Experimental results

When Ca4Al2O7(H2O)12 (at 589 nm, hexagonal, along c) is measured, the refractive index is 1.514. Researchers measured NaMg3Al6Si6O18(BO3)3(OH)4 (R3m, at 589 nm, dravite (tourmaline), along c) and found that its refractive index is 1.612.